Reported measurements

compound, source, Curie temperature [K]
FeB (orthorhombic), measured, 590
HoAl2, measured, 28
"EuS0.9955Cl0.0045 (Fm-3m, rock-salt)", measured, 24
Ca2FeReO6, measured, 522
"Rh0.6Ni1.4MnSn (Fm-3m, L2_1 Heusler)", measured, 321
FeTi2S4, measured, 60.2
Mn4N (Pm-3m), measured, 756
"La0.7K0.3SrMn2O5 (Pnma, ceramic, brownmillerite, orthorhombic Pnma, oxygen content 5+delta)", measured, 350
FeBe5 (fcc MgCu2 type), measured, 75
"Pr2Fe17 (R-3m, polycrystal, Th2Zn17 type, bulk arc-melted alloy)", measured, 286
La0.7Ca0.25Sr0.05MnO3, measured, 275
"FeGe (P213, film, B20, epitaxial film, helical ground state at zero field)", measured, 271
"Ni (Im-3m, film, bcc, grown on GaAs(100), thickness up to 3.5 nm)", measured, 456
Tb0.75Y0.25Co3B2 (extrapolated from figure), measured, 14
"Co2CrGa (Fm-3m, L2_1)", measured, 495
GdCo2 (crystalline), measured, 409
La0.1Pr0.6Ca0.3MnO3, measured, 80
Na0.80Fe2.40O4, measured, 663
Ti2FeRu4RhB2, measured, 220
NdFe10SiC0.5, measured, 410
La0.83Sr0.17MnO3, measured, 265
Nd0.5Sr0.25Ca0.25MnO3, measured, 175
"MnFe2O4 (Fd-3m, inverse spinel, approximate)", measured, 580
Er0.15Dy0.85 (helix to planar ferromagnet), measured, 58